{"formula": "Nb (bcc, dilute solution, for O)", "source": "experimental", "activation energy of diffusion [eV]": 1.1665}